Reported measurements

In the laboratory, SiC (P63mc, 6H, donor, k2 site, for V) shows a defect level below the conduction band of 1660 meV. In the laboratory, Si (donor ionization energy, for Sb) shows a defect level below the conduction band of 39 meV.